Values from experiment

formula & method & defect level below the conduction band [eV] \\
\hline
Si (donor, deep level, for O) & experiment & 0.16 \\
InP (deep acceptor, approximate, for Fe) & experiment & 0.65 \\
Ge (double donor, +/++, for oxygen thermal donor, Hall) & experiment & 0.037 \\
SiC (P63mc, 4H, donor, heavily doped, nitrogen concentration about 3e18 cm-3, for N) & experiment & 0.029 \\
Si (diamond, acceptor, electron-irradiated, for oxygen-vacancy complex) & experiment & 0.17 \\
Ge (irradiated, for As-vacancy pair (E-centre)) & experiment & 0.27 \\
Si (electron-irradiated, for divacancy or vacancy-phosphorus pair) & experiment & 0.4 \\
Si (charge transition disputed, for vacancy-phosphorus pair (E-center)) & experiment & 0.47 \\
Si (E-center, (-/0), for P-vacancy pair) & experiment & 0.45 \\
Si (for As-vacancy pair) & experiment & 0.4 \\
Si (acceptor, (0/-), bistable, for interstitial carbon-substitutional carbon pair) & experiment & 0.17 \\
Si (acceptor, -/0 transition, approximate, for divacancy) & experiment & 0.42 \\
Ge (donor, singlet ground state, for As) & experiment & 0.015 \\
GaP (donor, for Ge) & experiment & 0.2 \\
Si (donor, thermal ionization energy, for Sb) & experiment & 0.039 \\
Si (E centre, radiation-induced, for vacancy-phosphorus complex) & experiment & 0.44 \\
GaP (F-43m, zincblende, donor, for Se) & experiment & 0.1 \\
Ge (acceptor, second of three levels, for Au) & experiment & 0.2 \\
Si (donor, formed by heat treatment at 400-500 C, for SiO4 oxygen complex) & experiment & 0.16 \\
GaAs (bent undoped n-type crystal, tentative assignment to dislocations, for partial dislocation) & experiment & 0.8 \\
GaAs (donor, As site, approximate, for S) & experiment & 0.006 \\
Si (for Co-H complex) & experiment & 0.4 \\
BN (cubic, donor, activation energy from resistance slope, for Si, 298 to 873 K) & experiment & 0.24 \\
Ge (acceptor, for Pt) & experiment & 0.2 \\